Reported measurements

- (NH4)2Ti(SO4)3 (at 589 nm, least principal value): refractive index (lab-measured) 1.684